BaTiO3 (at 546 nm, tetragonal perovskite, along c) | experimental | refractive index 2.4
Na3PO4(H2O)12 | experimental | refractive index 1.4
Be2BO3(OH) (at 589 nm, hambergite, middle principal value) | experimental | refractive index 1.6
KNbO3 (at 1064 nm, orthorhombic (mm2), along a) | experimental | refractive index 2.2
FeOOH (Pnma, at 671 nm, α, goethite, least principal value) | experimental | refractive index 2.2
TiO2 (P42/mnm, at 5000 nm, rutile, in the basal plane) | experimental | refractive index 2.3
As2S3 (amorphous, film, at 10000 nm) | experimental | refractive index 2.4
Al4SiO8 (at 589.3 nm, mullite, middle principal value) | experimental | refractive index 1.6
Na25BaY2(CO3)11(HCO3)4(SO4)2F2Cl (P63/m, at 589 nm, mineevite-(Y), along c) | experimental | refractive index 1.5
YVO4 (I41/amd, at 1064 nm, zircon, Nd-doped, in the basal plane) | experimental | refractive index 2
Pb2CO3Cl2 (phosgenite, orange light, in the basal plane) | experimental | refractive index 2.1
AlOOH (at 589 nm, diaspore (α), greatest principal value) | experimental | refractive index 1.8
ZnGeP2 (at 10600 nm, in the basal plane, 293 K) | experimental | refractive index 3.1
CaBe(PO4)F (P21/c, at 589 nm, herderite, greatest principal value) | experimental | refractive index 1.6
Al2O3 (at 3200 nm, sapphire) | experimental | refractive index 1.7
SiO2 (at 340 nm, quartz, in the basal plane) | experimental | refractive index 1.6
PbMoO4 | experimental | refractive index 2.4
ZrSiO4 (I41/amd, at 589 nm, zircon) | experimental | refractive index 1.9
KTa0.62Nb0.38O3 (at 546 nm, tetragonal ferroelectric (4mm), composition inferred from Curie point of 28 C, along c, 295 K) | experimental | refractive index 2.3
MgAl2O4 (ceramic, cubic spinel) | experimental | refractive index 1.7
(NH4)3H(SO4)2 (at 589 nm, letovicite, middle principal value) | experimental | refractive index 1.5
TiO2 (I41/amd, at 589 nm, anatase, greatest principal value) | experimental | refractive index 2.6
Sr2SiO4 (at 589 nm, greatest principal value) | experimental | refractive index 1.8
MgAl2O4 (cubic) | experimental | refractive index 1.7
InPS4 (at 508.6 nm, along c) | experimental | refractive index 2.5
NaVO3(H2O)2 (P21/c, at 589 nm, munirite, greatest principal value) | experimental | refractive index 1.8
H2O (P63/mmc, at 400 nm, ice Ih, 253 K) | experimental | refractive index 1.3
Ca4B10O19(H2O)7 (at 589 nm, priceite, natural, Oregon, greatest principal value) | experimental | refractive index 1.6
Mg2Al4Si5O18 (at 589 nm, indialite, in the basal plane) | experimental | refractive index 1.5
Si (at 13.5 nm) | experimental | refractive index 1
Na3AlF6 (film, cryolite, approximate) | experimental | refractive index 1.4
NaCN (at 589 nm, cubic) | experimental | refractive index 1.5